Experimental results

formula	activation energy of diffusion (experimental) [kJ/mol]
CaF2 (for Ar, 973 to 1213 K)	578.6
Ag0.834In0.166 (for In, 773 to 1173 K)	153.3
Fe (Fm-3m, γ, for C)	158.98
Cu (for T, 720 to 1200 K)	36.5